Q: What density has been measured for Ag (at 273 or 293 K)?
A: 10.5 g/cm³.

Task: give the experimental result for NbC (fcc, pyrolytic deposit).
Answer: density 7.8 g/cm³